Reported measurements

Sn (4d3/2, for Sn) | experimental | core-level binding energy 24.76 eV
CuCl (film, γ, Cl 2p3/2, unsputtered, 500 ALD cycles, for Cl) | experimental | core-level binding energy 199 eV
Bi2MoO6 (powder, orthorhombic, 3d3/2, Mo6+ component, oxygen-deficient sample, C 1s at 284.8 eV, for Mo) | experimental | core-level binding energy 235.54 eV
Rb (3d5/2, for Rb) | experimental | core-level binding energy 112 eV
SmFeO3 (powder, orthorhombic perovskite, 1s, lattice oxygen, for O) | experimental | core-level binding energy 528.6 eV
C3N4 (powder, graphitic, 1s, N-C=N carbon, for C) | experimental | core-level binding energy 287.98 eV
UO2 (4f7/2, for U) | experimental | core-level binding energy 380.4 eV
BaNbS3 (3d5/2, for Nb) | experimental | core-level binding energy 205 eV
Au (film, 4f7/2, used as calibration standard, for Au) | experimental | core-level binding energy 83.7 eV
Li2CO3 (film, 1s, component of mixed surface layer on Li, LiPF6 electrolyte, for Li) | experimental | core-level binding energy 55 eV
WS2 (S 2p, for S) | experimental | core-level binding energy 161.9 eV
CaO (2p3/2, C 1s set at 284.9 eV, for Ca) | experimental | core-level binding energy 347.5 eV
PbO2 (4f7/2, for Pb) | experimental | core-level binding energy 137.6 eV
Y2O3 (1s, bulk oxide peak, oxide grown on metal, for O) | experimental | core-level binding energy 529.5 eV
La (5s, for La) | experimental | core-level binding energy 33 eV
Ni70Au30 (4d5/2, for Au) | experimental | core-level binding energy 334.7 eV